As measured, Si (neutral interstitial, for Si, 543 to 603 K) is found to have an interstitial migration energy of 1.5 eV.
As measured, Si (for C) is found to have an interstitial migration energy of 0.8 eV.